[experimental] AgBiSe2 (room-temperature phase, hexagonal, 298 K): unit cell = a = 4.18 Å, c = 19.67 Å
[experimental] Se4.7S3.3 (alpha-selenium type, monoclinic, approximate composition): unit cell = a = 8.737 Å, b = 9.104 Å, c = 11.316 Å
[experimental] Dy2PbS4 (orthorhombic): unit cell = a = 7.948 Å, b = 28.721 Å, c = 12.039 Å
[experimental] Cu2Mg (Fd-3m, Cu2Mg type (C15)): unit cell = a = 7.04 Å
[experimental] UBe12.49Cu0.51 (powder, nominal composition, same arc cast and annealed, 298 K): unit cell = a = 10.277 Å
[experimental] ZrMn2 (P63/mmc, MgZn2 type (C14)): unit cell = a = 5.03 Å, c = 8.22 Å
[experimental] CaMg(CO3)2 (dolomite): unit cell = a = 4.808 Å, c = 16.01 Å
[experimental] Co20Ti3B6 (Fm-3m, Cr23C6 type (tau)): unit cell = a = 10.542 Å
[experimental] Pr (P63/mmc, hcp, hcp cell; doubled c also reported, 298 K): unit cell = c = 5.92 Å
[experimental] TiSi2 (orthorhombic): unit cell = b = 4.8 Å
[experimental] (NH4)2LiBi(NO2)6 (J2_1 or related): unit cell = a = 10.65 Å
[experimental] Cs2CuCl4: unit cell = a = 9.719 Å, b = 7.658 Å, c = 12.358 Å
[experimental] LaEuSi2N3O2 (orthorhombic): unit cell = a = 7.817 Å, b = 15.363 Å, c = 7.785 Å
[experimental] IrO2 (P42/mnm, rutile): unit cell = a = 4.505 Å, c = 3.159 Å
[experimental] BaAl2Si3O10(H2O)3.7 (edingtonite, orthorhombic, 293 K): unit cell = a = 9.552 Å, b = 9.676 Å, c = 6.515 Å
[experimental] Yb2Fe17 (P63/mmc, Th2Ni17 type): unit cell = a = 8.414 Å, c = 8.249 Å
[experimental] PbSO4 (orthorhombic): unit cell = a = 8.467 Å, b = 5.391 Å, c = 6.944 Å
[experimental] BaO2(H2O)8 (tetragonal): unit cell = a = 6.51 Å, c = 11.5 Å
[experimental] TbNiAl (powder, 300 K): unit cell = a = 7.005 Å, c = 3.885 Å
[experimental] NbNi3 (TiCu3 type, orthorhombic): unit cell = a = 5.11 Å
[experimental] PdSnTe (orthorhombic, cell with doubled c axis): unit cell = a = 6.569 Å, b = 6.603 Å, c = 12.885 Å
[experimental] Ho2Si2O7 (powder, type E (orthorhombic)): unit cell = a = 13.793 Å, b = 5.037 Å, c = 8.252 Å
[experimental] NiBi (NiAs type): unit cell = a = 4.08 Å
[experimental] Mn (Fm-3m, γ, fcc): unit cell = a = 3.84 Å